- BaTi2O5 (polycrystal): ferroelectric Curie temperature (experimental) 750 K